Laboratory data

[lab-measured] CaMgSi2O6 (diopside, metastable congruent melting): heat of fusion = 137.7 kJ/mol
[lab-measured] COCl2 (III): heat of fusion = 4.732 kJ/mol
[lab-measured] Co: heat of fusion = 15.2 kJ/mol
[lab-measured] NaClO3: heat of fusion = 22.59 kJ/mol
[lab-measured] MgO: heat of fusion = 77.8 kJ/mol
[lab-measured] Ar (solid, at triple point): heat of fusion = 1.175 kJ/mol
[lab-measured] Se: heat of fusion = 5.9 kJ/mol
[lab-measured] In: heat of fusion = 3.3 kJ/mol
[lab-measured] WCl6: heat of fusion = 6.6 kJ/mol
[lab-measured] KOH: heat of fusion = 7.53 kJ/mol
[lab-measured] Sn (I41/amd, white tin): heat of fusion = 7.1 kJ/mol
[lab-measured] Y (β): heat of fusion = 11.397 kJ/mol